Laboratory data

Sm2Fe17N3 by measurement -> Curie temperature 746 K
GdY5Fe23 (Fm-3m, powder, Th6Mn23 type) by measurement -> Curie temperature 519 K